PtBiSe
Band-gap energy: 0 eV

K2ZnSn2Se6
Band-gap energy: 1.71 eV